Experimental results

[lab-measured] TiB2 (theoretical (fully dense)): density = 4.5 g/cm³
[lab-measured] Fe3S4 (Fd-3m, greigite): density = 4 g/cm³